Measured properties

By experiment, one obtains for Si (Fd-3m, at 2000 nm, diamond, 300 K) a refractive index of 3.5.